Reported measurements

## Ga (natural isotopic composition)
Measured results
superconducting temperature: 1.103 K

## Mo3(Se0.5Te0.5)4 (Mo3Se4 type, upper end of transition width, zero pressure)
Measured results
superconducting temperature: 2.95 K

## Ir0.8Ru0.2 (mean over fixed-point devices)
Measured results
superconducting temperature: 0.0992 K

## AuIn2
Measured results
superconducting temperature: 0.2089 K

## Cr3Os (Pm-3n, A15)
Measured results
superconducting temperature: 4.7 K

## Y0.1Eu0.9Ba2Cu3O7
Measured results
superconducting temperature: 94.5 K

## YBa2Cu3O7 (ceramic, slightly oxygen deficient)
Measured results
superconducting temperature: 91.6 K

## Tl2Ba2CaCu2O8 (polycrystal, Tl-2212)
Measured results
superconducting temperature: 117 K

## TlBa1.5Sr0.5Ca2Cu3O9 (1223, oxygen content nominal)
Measured results
superconducting temperature: 124 K

## URu2Si2
Measured results
superconducting temperature: 1.2 K

## Y0.2Nd0.2Sm0.2Eu0.2Yb0.2Ba2Cu3O6.85 (ceramic, orthorhombic, end of resistive transition)
Measured results
superconducting temperature: 88.8 K

## Bi2Sr2CaCu2O8 (Bi-2212)
Measured results
superconducting temperature: 80 K

## Zn
Measured results
superconducting temperature: 0.851 K

## Sm1.2Mo6Se8 (Chevrel phase, rhombohedral)
Measured results
superconducting temperature: 6.8 K

## UPt3 (hcp)
Measured results
superconducting temperature: 0.54 K

## Rb2CsC60 (approximate value)
Measured results
superconducting temperature: 29 K

## HgBa2Ca2Cu3O9
Measured results
superconducting temperature: 135 K

## Nb3Ga (Pm-3n, A15, quenched from 1740 C, then long anneal at 650 C)
Measured results
superconducting temperature: 20.7 K

## La1.8Sr0.2CuO4
Measured results
superconducting temperature: 35 K

## Th0.99935U0.00065
Measured results
superconducting temperature: 0.86 K

## SnTa3 (Pm-3n, A15)
Measured results
superconducting temperature: 6 K

## NbN (film, approximate, 115 Å thick film on sapphire)
Measured results
superconducting temperature: 12 K

## Ba4C60 (orthorhombic)
Measured results
superconducting temperature: 6.7 K

## K0.4MoS2 (2H, onset)
Measured results
superconducting temperature: 6.1 K